| formula | superconducting temperature [K], measured |
|---|---|
| YBa2Cu3O7 (orthorhombic 1-2-3, zero resistance) | 92 |
| NiV3 (Pm-3n, Cr3Si type) | 0.78 |